AgY is a metal, with no band gap. Take the band gap of AgF to be 2.8 eV.